Reported measurements

Experiments find that Mg (hcp, 298 K) has a heat capacity of 23.8 J/(mol K).
Experiments find that HgS (β) has a heat capacity of 49 J/(mol K).